Values from experiment

Fe2.5Cr0.5O4 (Fd-3m, spinel, tetrahedral Fe3+, for Fe, 298 K) | measured | hyperfine field 482 kOe
EuMg5 (extrapolated to 0 K, for Eu) | measured | hyperfine field 196 kOe
SrFe12O19 (2a site, for Fe, 300 K) | measured | hyperfine field 508 kOe
Fe4N (corner Fe_A site, later measurement, for Fe, 298 K) | measured | hyperfine field 340.6 kOe
UOTe (for Te, 78 K) | measured | hyperfine field 99.5 kOe
Fe0.5Mn0.5 (γ, fcc, disordered alloy, extrapolated to 0 K, for Fe, 0 K) | measured | hyperfine field 40 kOe
Fe7S8 (monoclinic pyrrhotite, six-peak spectrum 1, for Fe, 77 K) | measured | hyperfine field 345 kOe
Co (cubic, for Co, 273 K) | measured | hyperfine field 213.5 kOe
Co0.5Fe0.5Si (approximate, for Fe, 0.037 K) | measured | hyperfine field 20 kOe
Nd2Fe17N2.6 (weighted average over sites, for Fe, 85 K) | measured | hyperfine field 334 kOe
Fe3Al (Fm-3m, DO3, D site, eight Fe nearest neighbours, for Fe, 298 K) | measured | hyperfine field 294 kOe
Ti0.5Fe2.5O4 (Fd-3m, spinel, A site Fe3+, subspectrum 2, for Fe, 298 K) | measured | hyperfine field 441 kOe
FeO(OH) (δ, second of two fields, for Fe, 80 K) | measured | hyperfine field 505 kOe
Fe0.958C0.042 (bct martensite, Fe second-nearest neighbour to C; quenched, with retained austenite, for Fe, 298 K) | measured | hyperfine field 342 kOe
Pd2Eu (for Eu, 4.2 K) | measured | hyperfine field 17 kOe
Fe3O4 (magnetite, low-temperature (below Verwey transition), octahedral Fe3+(I) site, for Fe, 78 K) | measured | hyperfine field 535 kOe
Er (for Er, 20.4 K) | measured | hyperfine field 6990 kOe
GdFeO3 (for Fe, 1.1 to 7 K) | measured | hyperfine field 540 kOe
FeOOH (goethite (α), for Fe, 77 K) | measured | hyperfine field 503 kOe
Sr2FeMoO6 (polycrystal, tetragonal double perovskite, second component, strongly disordered, annealed 960 C, for Fe, 10 K) | measured | hyperfine field 499 kOe
Co2ZrSn (value for 0 K, for Sn) | measured | hyperfine field 103.5 kOe
MnSn (for Sn, 77 K) | measured | hyperfine field 125 kOe
Cr0.1Co0.4Zn0.5Fe2O4 (Fd-3m, spinel, tetrahedral A site, for Fe, 298 K) | measured | hyperfine field 513.87 kOe
Eu6Cd5 (for Eu, 4.2 K) | measured | hyperfine field 150 kOe